Laboratory data

[lab-measured] SiC (ceramic, 1000 g load, mixed 4H/6H, powder with 0.98 wt% O, 3.12 g/cm3): Knoop hardness = 21 GPa
[lab-measured] C (Fd-3m, (111) face, diamond, Type I, along [11-2]): Knoop hardness = 62 GPa
[lab-measured] B4C (load 0.1 kgf): Knoop hardness = 28 GPa
[lab-measured] BN (cubic): Knoop hardness = 48 GPa
[lab-measured] TiN (ceramic, HK 0.1, 96% dense, grain size 250 nm): Knoop hardness = 14 GPa
[lab-measured] SiC (ceramic, 2.2 wt% Al4C3 additive, hot pressed 2000 C, mixed polytypes): Knoop hardness = 20 GPa
[lab-measured] Mg0.78Al0.75B14 (ceramic, hot pressed, 1 kg load, 3.9 wt% spinel and 0.5 wt% Al present): Knoop hardness = 19 GPa
[lab-measured] LaB6 ((100) face, load 1.96 N, flux-grown, long indenter diagonal along [010], along [010]): Knoop hardness = 19 GPa